HoRh4B4 (easy axis) by measurement -> magnetic order ferromagnetic
NdFeO3 (Pnma) by measurement -> magnetic order antiferromagnetic
Pd2MnIn by measurement -> magnetic order antiferromagnetic
Gd7Rh3 by measurement -> magnetic order antiferromagnetic
FeTa2O6 by measurement -> magnetic order antiferromagnetic
NdOs2 (P63/mmc, C14) by measurement -> magnetic order ferromagnetic
MnFe0.5Cr1.5O4 (Fd-3m, spinel) by measurement -> magnetic order ferrimagnetic
TbTiO3 (perovskite, at low temperature; ferromagnetic below Curie temperature) by measurement -> magnetic order ferrimagnetic